NaNO3 (trigonal, Reuss value derived from single-crystal elastic constants, 293 K) | measured | bulk modulus 29 GPa
Fe (500 K) | measured | bulk modulus 160 GPa